[measured] Be2SiO4 (phenacite, 298 K): elastic constant C12 = 148 GPa
[measured] NaCl (halite, 300 K): elastic constant C12 = 11.94 GPa
[measured] AgGaS2 (I-42d, chalcopyrite): elastic constant C12 = 58.4 GPa
[measured] MgO(Al2O3)3.5 (spinel, 293 K): elastic constant C12 = 153.7 GPa
[measured] SnF2 (monoclinic, Cartesian axes 1 along a, 2 along b, 293 K): elastic constant C12 = 9.32 GPa
[measured] RbIn(SO4)2(H2O)12 (alum): elastic constant C12 = 9.54 GPa
[measured] CdTe (F-43m, zinc blende, 77 K): elastic constant C12 = 39.4 GPa
[measured] Be (75 K): elastic constant C12 = 27.6 GPa
[measured] InAs (cubic, adiabatic, 298 K): elastic constant C12 = 45 GPa
[measured] ZnO (P63mc, wurtzite, 298 K): elastic constant C12 = 117.7 GPa
[measured] UO2 (298 K): elastic constant C12 = 121 GPa
[measured] GaP (cubic, 298 K): elastic constant C12 = 63 GPa
[measured] Mg2Ca (P63/mmc): elastic constant C12 = 17.6 GPa
[measured] CsI (Pm-3m, CsCl type, adiabatic, 286 K): elastic constant C12 = 6.59 GPa
[measured] Ag (Fm-3m, A1, adiabatic, 77 K): elastic constant C12 = 97 GPa
[measured] Bi (adiabatic, 301 K): elastic constant C12 = 24.7 GPa
[measured] ZnO (P63mc, wurtzite): elastic constant C12 = 110 GPa
[measured] Ga (orthorhombic): elastic constant C12 = 37 GPa
[measured] Co2SiO4 (olivine, 298 K): elastic constant C12 = 102 GPa
[measured] Ne (fcc, 24 K): elastic constant C12 = 0.76 GPa
[measured] C (Fd-3m, diamond, adiabatic, 298 K): elastic constant C12 = 124 GPa
[measured] GaPO4 (alpha-quartz type, 298 K): elastic constant C12 = 21.81 GPa
[measured] HgTe (290 K): elastic constant C12 = 36.76 GPa
[measured] Ta (Im-3m, bcc): elastic constant C12 = 156 GPa
[measured] GaSb: elastic constant C12 = 40.2 GPa
[measured] Ca: elastic constant C12 = 16 GPa
[measured] Al2O3 (sapphire, 298 K): elastic constant C12 = 163.6 GPa
[measured] Ta (Im-3m, bcc, adiabatic, 298 K): elastic constant C12 = 160.98 GPa
[measured] Pr (300 K): elastic constant C12 = 22.95 GPa
[measured] Cu (298 K): elastic constant C12 = 121.5 GPa
[measured] GaAs: elastic constant C12 = 54.8 GPa
[measured] TiC (298 K): elastic constant C12 = 98 GPa